Measured properties

- YBa2Cu3O7 (orthorhombic oxygen-deficient perovskite, zero resistance, slightly oxygen-deficient (O7-d)): superconducting temperature (measured) -183 °C